Measured properties

composition, source, diffusion prefactor D0 [cm²/s]
"Nb0.4V0.6 (interdiffusion, smoothed against composition, for Nb-V, 1678 to 2023 K)", measured, 0.028
"Fe (α, chemical diffusion, solid solution range, for S, 1023 to 1173 K)", measured, 1.68
"InP (F-43m, zincblende, for In)", measured, 100000
V (for O), measured, 0.011
"SiO2 (amorphous, molecular hydrogen diffusing, for H2)", measured, 0.000565
Ag (for Ag), measured, 0.895
"Nb (Im-3m, bcc, for Nb)", measured, 0.52
"Ni (Fm-3m, fcc, second term of two-exponential fit, for Ni, 879 to 1673 K)", measured, 1350
Fe0.983V0.017 (for Cr), measured, 2
"AgCl (Fm-3m, NaCl type, for Cl, 573 to 673 K)", measured, 85
"Al3Zr5 (interdiffusion, for Al, 1373 to 1573 K)", measured, 9.2
"Si3N4 (polycrystal, α, for Si)", measured, 0.02
"GaAs (implanted Be, during annealing, for Be)", measured, 6e-09
"Si (intrinsic, via neutral point defects, for P)", measured, 3.85
"TiO2 (P42/mnm, rutile, doped with 0.08 mol% Cr2O3, about 5 kPa oxygen, for O, along c)", measured, 0.00028
"Al2O3 (R-3c, corundum, representative literature value, for Al, along c)", measured, 0.15
Ti0.926Co0.074 (for Ti), measured, 0.025
"Pb0.8Tl0.2 (for Tl, 480 to 598 K)", measured, 0.353
"Si (negative-defect term, proportional to n/ni, for P)", measured, 4.44
"Pt (bulk self-diffusion, from surface step fluctuations, for Pt)", measured, 0.8
"Al0.9639Cu0.0157Zn0.0204 (polycrystal, for Zn, 754 to 855 K)", measured, 0.2
"Fe0.84Ni0.16 (for Fe, 1223 to 1473 K)", measured, 0.2
"Ta (polycrystal, for C, 1473 to 1873 K)", measured, 0.0257
"U0.9Zr0.1 (γ, chemical interdiffusion, for U-Zr, 1223 to 1348 K)", measured, 0.00095